Measured properties

compound, source, diffusion prefactor D0 [cm²/s]
"SiO2 (amorphous, for S)", experimental, 6e-05